Consider cadmium telluromolybdate, which has a band gap of about 3.59 eV.

Lanthanum molybdenum sulfide has a band gap of 0 eV. It is a metal.